Experiments find that GaAs (amorphous, film, stoichiometric film, sputtered Ga with arsine, may contain hydrogen, spectrophotometry) has an optical gap of 1.1 eV.
Experiment gives SiN1.6H0.75 (amorphous, film, hydrogenated PECVD film, 22.4 at.% H, Tauc plot, 298 K) an optical gap of 5.4 eV.
Experiments find that BaS (Fm-3m, NaCl type, absorption edge, 300 K) has an optical gap of 3.49 eV.
Experiments find that Zn0.96V0.04O (direct gap, UV-vis Tauc plot) has an optical gap of 3.23 eV.
Experiment gives ZnO (film, direct, Tauc plot) an optical gap of 3.3 eV.
Experiment gives GeSe an optical gap of 1.16 eV.
Experiments find that Cu2FeSnS4 (I-42m, film, stannite, sol-gel, sulfurized, no stabilizer, Cu-poor and Fe-rich by EDS, UV-Vis Tauc plot) has an optical gap of 1.48 eV.
Experiment gives As2S3 (weaker edge below the direct edge, optical absorption, 10 K) an optical gap of 2.8 eV.
Experiment gives Si (amorphous, film, hydrogenated a-Si, glow-discharge deposited, direct-gap-like absorption) an optical gap of 1.6 eV.
Experiments find that CuIn0.2Ga0.8Se2 (film, slightly Cu-poor, Cu/(In+Ga) 0.8-0.9) has an optical gap of 1.5 eV.
Experiments find that In2O3 (R-3c, corundum (α)) has an optical gap of 3.7 eV.
Experiment gives Al2O3 (amorphous, film, approximate, spray pyrolysis film, mainly amorphous, optical absorption) an optical gap of 5.63 eV.
Experiment gives ZnO (film, Ga-doped, sputtered, optical transmittance, 298 K) an optical gap of 3.37 eV.
Experiments find that CdTe (film, cubic, electrodeposited at 80 C, annealed at 150 C, UV-Vis Tauc plot) has an optical gap of 1.45 eV.
Experiment gives BiCuSeO (P4/nmm, optical absorption) an optical gap of 0.8 eV.
Experiments find that ZnTe (F-43m, sphalerite, direct, 77 K) has an optical gap of 2.37 eV.